When Al2O3 (from enthalpy of combustion of the metal) is measured, the formation enthalpy is -1676 kJ/mol.
Researchers measured Ti5O9 (298 K) and found that its formation enthalpy is -4319.5 kJ/mol.
Researchers measured K2O (cubic) and found that its formation enthalpy is -363 kJ/mol.
Researchers measured YNi5 (CaCu5 type) and found that its formation enthalpy is -204.6 kJ/mol.
Researchers measured WC (hexagonal) and found that its formation enthalpy is -41 kJ/mol.
When CrO3 (orthorhombic, 298 K) is measured, the formation enthalpy is -587 kJ/mol.
Researchers measured CaO (298 K) and found that its formation enthalpy is -641 kJ/mol.
When Sm2WO6 is measured, the formation enthalpy is -2825 kJ/mol.
Researchers measured TiO2 (tetragonal (γ), 298 K) and found that its formation enthalpy is -944 kJ/mol.
When GeO2 is measured, the formation enthalpy is -535 kJ/mol.
When Rb2O (298 K) is measured, the formation enthalpy is -339 kJ/mol.
Researchers measured H2TeO3 (orthorhombic) and found that its formation enthalpy is -613 kJ/mol.
When NaAlSi3O8 (low albite, 298.15 K) is measured, the formation enthalpy is -3935.1 kJ/mol.
Researchers measured Ta2O5 (298 K) and found that its formation enthalpy is -2091.6 kJ/mol.
Researchers measured BaCO3 (298 K) and found that its formation enthalpy is -1216 kJ/mol.
Researchers measured CaH2 (slightly distorted hcp, 298 K) and found that its formation enthalpy is -174.5 kJ/mol.
When BaCl2(H2O)1 (298 K) is measured, the formation enthalpy is -1165.6 kJ/mol.
When MgSiO3 (ilmenite, 298 K) is measured, the formation enthalpy is -1490 kJ/mol.
When Ba(OH)2(H2O)8 (298 K) is measured, the formation enthalpy is -3350 kJ/mol.
When Fe3C (α-cementite) is measured, the formation enthalpy is 25.1 kJ/mol.
When UO2(OH)2 (β, orthorhombic, 298.15 K) is measured, the formation enthalpy is -1533.8 kJ/mol.
Researchers measured ReBr3 (298 K) and found that its formation enthalpy is -170 kJ/mol.
When RuAl is measured, the formation enthalpy is -120 kJ/mol.
When SrCl2(H2O)6 (298 K) is measured, the formation enthalpy is -2623.8 kJ/mol.
Researchers measured As (γ, 298 K) and found that its formation enthalpy is 14.6 kJ/mol.
Researchers measured HgSO4 (298 K) and found that its formation enthalpy is -708 kJ/mol.
When (AgI)3(HI)(H2O)7 is measured, the formation enthalpy is -2252.5 kJ/mol.
When TiB2 (298 K) is measured, the formation enthalpy is -292.6 kJ/mol.
Researchers measured Y2WO6 and found that its formation enthalpy is -2929 kJ/mol.
Researchers measured CaSiO3 (wollastonite-I, 298 K) and found that its formation enthalpy is -1632 kJ/mol.
When EuS (Fm-3m, rock-salt, 298 K) is measured, the formation enthalpy is -443.5 kJ/mol.
When Hg2SO4 (298 K) is measured, the formation enthalpy is -741.99 kJ/mol.